In the laboratory, Ca(Ho0.5Nb0.5)O3 (ceramic, microwave dielectric ceramic) shows a static permittivity of 23.

According to lab measurements, Zn2Ti0.75Zr0.25O4 (α) has a static permittivity of 32.